Values from experiment

compound & method & electronic permittivity \\
\hline
Cd0.2Zn0.8S & experiment & 5.1 \\
Cu2O (298 K) & experiment & 6.2 \\
LiBr & experiment & 3.161 \\
RbBr (square of refractive index) & experiment & 2.3 \\